Values from experiment

Researchers measured GaP (isoelectronic electron trap, P site, for N) and found that its defect level below the conduction band is 0.008 eV.
Researchers measured Ge (acceptor, third electron bound by Au2- (2-/3-), for Au) and found that its defect level below the conduction band is 0.04 eV.
Researchers measured SiC (4H, 0/- transition, hexagonal site, semi-insulating, for C vacancy with H, 77 K) and found that its defect level below the conduction band is 1.26 eV.
When C (film, diamond, n-type dopant, CVD film, for P) is measured, the defect level below the conduction band is 0.56 eV.
When Ge (acceptor, substitutional, upper level, for Pt) is measured, the defect level below the conduction band is 0.2 eV.
Researchers measured Si (acceptor, singly to doubly negative charge state, from Fermi level dependence of absorption bands, for divacancy) and found that its defect level below the conduction band is 0.22 eV.
Researchers measured Si (for O) and found that its defect level below the conduction band is 0.16 eV.
Researchers measured Ge (diamond, donor, approximate value, for As) and found that its defect level below the conduction band is 0.01 eV.
When SiC (P63mc, 6H, irradiation-induced, n-type, for carbon vacancy) is measured, the defect level below the conduction band is 0.5 eV.
When SiC (film, 6H, tentative assignment, N-doped epitaxial layer, irradiated or implanted, for C vacancy) is measured, the defect level below the conduction band is 0.51 eV.
Researchers measured Si (interstitial B, single donor (0/+), negative-U, for B) and found that its defect level below the conduction band is 0.13 eV.
Researchers measured SiC (P63mc, 6H, donor, for N) and found that its defect level below the conduction band is 0.138 eV.
When Si (interstitial, 0/+ transition, emission activation energy, for B) is measured, the defect level below the conduction band is 0.13 eV.
Researchers measured SiC (P63mc, 4H, (-/2-) acceptor level, hexagonal site, approximate, optical threshold, irradiated n-type, for C vacancy) and found that its defect level below the conduction band is 1.1 eV.
Researchers measured InP (Fe2+ one-electron trap state, cation site, thermal activation energy, for Fe) and found that its defect level below the conduction band is 0.63 eV.
When In0.53Ga0.47As (film, electron trap, DLTS activation energy, tentative assignment to dislocations, for threading dislocation) is measured, the defect level below the conduction band is 0.45 eV.
Researchers measured GaP (F-43m, donor, for O) and found that its defect level below the conduction band is 0.897 eV.
When GaAs (donor, for As vacancy-Cd acceptor complex) is measured, the defect level below the conduction band is 0.148 eV.
When GaP (isoelectronic trap, Cd on Ga site, O on P site, for Cd-O pair) is measured, the defect level below the conduction band is 0.4 eV.
Researchers measured Cs2O (donor, for excess Cs) and found that its defect level below the conduction band is 0.25 eV.
When Ge (electron trap, donor assignment questioned, for Pt) is measured, the defect level below the conduction band is 0.21 eV.
Researchers measured SiC (4H, acceptor, deeper of two Ti levels, for Ti) and found that its defect level below the conduction band is 0.17 eV.
When Si (double donor, singly ionized Te+, substitutional, for Te) is measured, the defect level below the conduction band is 0.41 eV.
Researchers measured C (diamond, donor, thermal activation energy, for P) and found that its defect level below the conduction band is 0.6 eV.